Measurements on AgInO2 yield a band gap of 2.0 eV.
Measurements on AgCl (Fm-3m, sodium chloride structure) yield a band gap of 3.25 eV.
By experiment, one obtains for Cs2MnSn3Se8 a band gap of 1.86 eV.
By experiment, one obtains for WSe2 (bulk, 298 K) a band gap of 1.2 eV.
Measurements on FeSi (transport gap from intrinsic conductivity, intrinsic conductivity Arrhenius fit, 100 to 170 K) yield a band gap of 0.05 eV.
Measurements on CdS (hexagonal, direct, 0 K) yield a band gap of 2.58 eV.
By experiment, one obtains for GaAs (p-type, Zn-doped, at cleaved (110) surface, scanning tunnelling spectroscopy, 298 K) a band gap of 1.4 eV.
By experiment, one obtains for CdTe (direct, low temperature) a band gap of 1.61 eV.